Ti (P63/mmc, hcp) by measurement -> unit cell a = 2.95 Å, c = 4.67 Å